Measured properties

Task: give the experimental result for Ru2Si3.
Answer: melting point 1970 K

Task: give the experimental result for NbC.
Answer: melting point 3770 K

Q: What melting point has been measured for NaCl?
A: 1090 K.

Q: What melting point has been measured for PH3 (cubic)?
A: 139.4 K.

Task: give the experimental result for La (Im-3m, γ, bcc).
Answer: melting point 1194 K

Task: give the experimental result for Pt3Sb2 (incongruent).
Answer: melting point 1012 K

Task: give the experimental result for BF3 (triple point).
Answer: melting point 144.46 K

Q: What melting point has been measured for B?
A: 2360 K.

Q: What melting point has been measured for PuC (cubic, incongruent (peritectic))?
A: 1927 K.

Task: give the experimental result for Os (P63/mmc, hcp).
Answer: melting point 3283 K

Q: What melting point has been measured for Ag2ZnGeS4 (α, incongruent (peritectic))?
A: 977 K.

Task: give the experimental result for SiS (approximate).
Answer: melting point 1173 K

Task: give the experimental result for Mg2Si.
Answer: melting point 1350 K

Task: give the experimental result for Cu2HgSiS4.
Answer: melting point 1132 K

Q: What melting point has been measured for ZnSnP2 (incongruent, peritectic temperature)?
A: 1200 K.

Q: What melting point has been measured for Na (approximate)?
A: 371 K.

Task: give the experimental result for Mo.
Answer: melting point 2870 K

Task: give the experimental result for HfN1.06 (Fm-3m, B1 (NaCl)).
Answer: melting point 3600 K

Task: give the experimental result for HBr (solid).
Answer: melting point 186 K

Q: What melting point has been measured for Ta (Im-3m, bcc)?
A: 3293 K.

Task: give the experimental result for Mo (Im-3m, bcc).
Answer: melting point 2900 K

Q: What melting point has been measured for YVO4 (I41/amd, Nd-doped laser crystal)?
A: 2083 K.

Q: What melting point has been measured for GaP (under phosphorus vapour pressure of about 30 MPa)?
A: 1743 K.

Q: What melting point has been measured for Ta?
A: 3256 K.